Values from experiment

When RbH2AsO4 (tetragonal, 298 K) is measured, the piezoelectric coefficient d36 is 28.5 pC/N. When Li2SO4(H2O) (left crystal, Y parallel b, Z parallel c) is measured, the piezoelectric coefficient d36 is 1.1 pC/N. When NH4H2PO4 (tetragonal, 298 K) is measured, the piezoelectric coefficient d36 is 49.4 pC/N. When MgSO4(H2O)7 is measured, the piezoelectric coefficient d36 is -3.8 pC/N. When NH4H2PO4 is measured, the piezoelectric coefficient d36 is 48.6 pC/N. Researchers measured NH4H2PO4 and found that its piezoelectric coefficient d36 is -49.3 pC/N. Researchers measured NH4H2PO4 (sign convention uncertain, pressure probably taken as positive, 243 K) and found that its piezoelectric coefficient d36 is -55 pC/N.